Reported measurements

Measurements on Si (amorphous, film, approximate value) yield a band gap of 1.7 eV.
By experiment, one obtains for Bi2Ti2O7 (pyrochlore, approximate) a band gap of 2.8 eV.
Measurements on P (Cmce, black phosphorus, direct, bulk) yield a band gap of 0.3 eV.
Measurements on C60 (film, fullerene C60, transport gap, HOMO-LUMO edges, neat film, photoemission and inverse photoemission) yield a band gap of 2.3 eV.
By experiment, one obtains for Hg3In2Te6 (F-43m, defect zincblende, direct) a band gap of 0.7 eV.
Measurements on RbCl (Fm-3m, rock salt, mostly low-temperature values) yield a band gap of 8.5 eV.
Measurements on MnTe (F-43m, film, zincblende, approximate, s-p gap, optical reflectance, 10 K) yield a band gap of 3.2 eV.
By experiment, one obtains for ZrO2 (gate oxide) a band gap of 5.8 eV.
Measurements on AlSb (F-43m, zincblende) yield a band gap of 1.6 eV.
By experiment, one obtains for CdGeP2 (I-42d, chalcopyrite, direct, undoped, 300 K) a band gap of 1.7 eV.
By experiment, one obtains for BN (hexagonal, approximate, rounded value) a band gap of 6.0 eV.
By experiment, one obtains for ZnS (F-43m, zincblende, direct) a band gap of 3.7 eV.